Reported measurements

- Sr (limit T to 0 K, calorimetric): Debye temperature (lab-measured) 147 K
- K (metallic K): Debye temperature (lab-measured) 91 K
- Pd (elastic): Debye temperature (lab-measured) 261 K
- InAs (F-43m, sphalerite, 0 K): Debye temperature (lab-measured) 262 K
- TbB6: Debye temperature (lab-measured) 690 K
- MgO (from low-temperature specific heat, calorimetric): Debye temperature (lab-measured) 946 K
- Nb (low-temperature limit, calorimetric): Debye temperature (lab-measured) 275 K
- Co (hexagonal, calculated from elastic constants, elastic): Debye temperature (lab-measured) 454 K
- Fe (diffraction, 300 K): Debye temperature (lab-measured) 393 K
- La (hexagonal): Debye temperature (lab-measured) 135 K
- Ir (from heat capacity at T near half the Debye temperature, calorimetric): Debye temperature (lab-measured) 290 K
- U (from measurements near half the Debye temperature): Debye temperature (lab-measured) 207 K
- LiF (from T^3 law near 0 K, calorimetric): Debye temperature (lab-measured) 737 K
- H2 (P63/mmc, polycrystal, hcp, 75% ortho-H2, near zero pressure, elastic, 4.2 K): Debye temperature (lab-measured) 115 K
- Mg2SiO4 (elastic, 1200 K): Debye temperature (lab-measured) 704 K
- Al (bulk value): Debye temperature (lab-measured) 370 K
- P (white, 298 K): Debye temperature (lab-measured) 576 K
- Gd (low temperature, calorimetric): Debye temperature (lab-measured) 152 K
- Ag (Fm-3m, fcc, low-temperature limit, calorimetric): Debye temperature (lab-measured) 226 K
- C (Fd-3m, diamond, from specific heat at half the Dulong-Petit value, calorimetric): Debye temperature (lab-measured) 1860 K
- Cr0.8V0.2 (rounded value quoted with heat capacity curves): Debye temperature (lab-measured) 500 K
- TeO2 (amorphous, elastic, 298 K): Debye temperature (lab-measured) 249 K
- Sr (from data between one third of the Debye temperature and the Debye temperature, resistivity): Debye temperature (lab-measured) 170 K
- Cu (Fm-3m, fcc, elastic, 0 K): Debye temperature (lab-measured) 344 K